formula, source, activation energy of diffusion [kJ/mol]
"Ni3Al (Pm-3m, L1_2, for Ga)", experimental, 363
"Pb0.255Tl0.745 (polycrystal, for Tl, 479 to 596 K)", experimental, 99.9